| compound | Young's modulus [GPa], lab-measured |
|---|---|
| DyTaO4 | 135.45 |